Laboratory data

AlN (approximate value) was studied experimentally, and its Vickers hardness equals 1220 kgf/mm². As measured, TiB2 (293 K) is found to have a Vickers hardness of 3250 kgf/mm². Sn (polycrystal, 99.8% Sn, cast) was studied experimentally, and its Vickers hardness equals 7.2 kgf/mm². SiC (amorphous, film, sputtered at 370 C on sapphire, load below 25 g) was studied experimentally, and its Vickers hardness equals 4000 kgf/mm². Y (load-independent (flat part of load-hardness curve)) was studied experimentally, and its Vickers hardness equals 88 kgf/mm². As measured, TiN (cubic fcc, 298 K) is found to have a Vickers hardness of 2800 kgf/mm². As measured, Al2SiO4F2 (topaz, 50 g load) is found to have a Vickers hardness of 1650 kgf/mm². As measured, Nd is found to have a Vickers hardness of 18 kgf/mm². B6O (1 N load) was studied experimentally, and its Vickers hardness equals 4500 kgf/mm². As measured, BN (F-43m, cubic, load 50-1000 g) is found to have a Vickers hardness of 7000 kgf/mm². Pd (commercial purity, before cold rolling) was studied experimentally, and its Vickers hardness equals 44 kgf/mm². As measured, Fe0.651Ni0.349 (polycrystal, fcc, annealed) is found to have a Vickers hardness of 115 kgf/mm². CaF2 (fluorite) was studied experimentally, and its Vickers hardness equals 188 kgf/mm². As measured, Si3N4 (ceramic, hot pressed, 0.1 kg load) is found to have a Vickers hardness of 1700 kgf/mm². As measured, Tb (prismatic face) is found to have a Vickers hardness of 30 kgf/mm². As measured, FeO(OH) (lepidocrocite (γ), mean of 100, 200 and 300 g loads) is found to have a Vickers hardness of 402 kgf/mm². Pd (annealed, 99.9% pure, 298 K) was studied experimentally, and its Vickers hardness equals 37 kgf/mm². TiN (Fm-3m, NaCl type, microhardness, 298 K) was studied experimentally, and its Vickers hardness equals 2450 kgf/mm². As measured, Be (P63/mmc, hcp) is found to have a Vickers hardness of 109 kgf/mm². Fe2O3 (hematite, 298 K) was studied experimentally, and its Vickers hardness equals 1050 kgf/mm². Pt0.747Ir0.253 (polycrystal, annealed, typical value, composition converted from wt%) was studied experimentally, and its Vickers hardness equals 220 kgf/mm². Mo was studied experimentally, and its Vickers hardness equals 250 kgf/mm². Fe3C (Pnma, cementite, structural constituent of steel) was studied experimentally, and its Vickers hardness equals 1100 kgf/mm². TiO2 (ceramic, dense bulk ceramic reference value) was studied experimentally, and its Vickers hardness equals 880 kgf/mm². Al2O3 (ceramic, representative value for bearing-grade ceramic) was studied experimentally, and its Vickers hardness equals 1650 kgf/mm². Ta0.95W0.05 (polycrystal, HV1, wire annealed 1140 °C 35 min) was studied experimentally, and its Vickers hardness equals 173 kgf/mm². TiC (load 0.05 kgf) was studied experimentally, and its Vickers hardness equals 3200 kgf/mm². As measured, Pb3Bi2S6 (xilingolite, average, 5 to 200 g load) is found to have a Vickers hardness of 103 kgf/mm². As measured, TiN (film, HV10, dense film sputtered at -100 V bias) is found to have a Vickers hardness of 2470 kgf/mm². Al2O3 (ceramic, bulk density 3.8 g/cm3) was studied experimentally, and its Vickers hardness equals 1170 kgf/mm². SiO2 (parallel to optical axis, 500 g load, along c) was studied experimentally, and its Vickers hardness equals 1260 kgf/mm². Al2O3 (ceramic, HV2.5 load, >99% pure) was studied experimentally, and its Vickers hardness equals 1450 kgf/mm².